Reported measurements

composition	thermal conductivity (measured) [W/(m K)]
Ti (commercially pure, ASTM grade 1, 298 K)	16
SiO2 (low-quartz, average over crystal directions, 100 K)	27
LiYF4 (I41/a, in the basal plane, 300 K)	5.3
Hf (600 K)	21.3
C (Fd-3m, diamond, type IIa, 0-1 ppm N, 298 K)	2000
Bi2S3 (lattice part, approximate, 500 K)	0.5
Al2O3 (ceramic, structural ceramic)	15
Zn (polycrystal, redistilled, cast, 123 K)	115.8
Mg1.8Fe0.2SiO4 (olivine, 1673 K)	2.18
ThO2 (1200 K)	3.12
Ti3SiC2 (ceramic)	32.4
Nb (superconducting state, typical, depends on purity, 0.6 K)	1.5
PbTiO3 (tetragonal, 300 K)	4
KI (83 K)	12.6
Au (100 K)	345
Cd (in the basal plane, 300 K)	104